Laboratory data

## Pt0.442Rh0.558 (1200 K)
Measured results
thermal conductivity: 73 W/(m K)

## Mo
Measured results
thermal conductivity: 129.9 W/(m K)

## Al2O3 (ceramic, 99.9% alumina, transparent grade, 293 K)
Measured results
thermal conductivity: 39.7 W/(m K)

## Fe (1073 K)
Measured results
thermal conductivity: 33.5 W/(m K)

## Fe (pure, 573 K)
Measured results
thermal conductivity: 55.4 W/(m K)

## Ag3CuS2 (polycrystal, sample with some pores, uncertainty about 15%, 100 K)
Measured results
thermal conductivity: 0.3 W/(m K)

## Al2O3 (ceramic, >99.9% pure, density 3.96-3.98 g/cm3, 298 K)
Measured results
thermal conductivity: 38.9 W/(m K)

## ThO2 (sample density 9110 kg/m3, 1000 K)
Measured results
thermal conductivity: 3.68 W/(m K)